Reported measurements

When Sc (295 K) is measured, the resistivity is 61 μΩ cm.